Reported measurements

As measured, NaBi(MoO4)2 (scheelite type, along [101]) is found to have a longitudinal speed of sound of 4 km/s.
Al2O3 (polycrystal, 194.65 K) was studied experimentally, and its longitudinal speed of sound equals 11 km/s.
PbMoO4 was studied experimentally, and its longitudinal speed of sound equals 3.8 km/s.
As measured, BeO (ceramic, sample density 2.84 g/cm3, not fully dense) is found to have a longitudinal speed of sound of 12 km/s.
As measured, Mg1.8544Fe0.1456SiO4 (olivine, along [010]) is found to have a longitudinal speed of sound of 7.7 km/s.
As measured, B4C (ceramic, typical polycrystalline ceramic, density 2.52 g/cm3) is found to have a longitudinal speed of sound of 14 km/s.
NH4Br (solid, along [111], 293 K) was studied experimentally, and its longitudinal speed of sound equals 3.3 km/s.
As measured, AlN is found to have a longitudinal speed of sound of 10 km/s.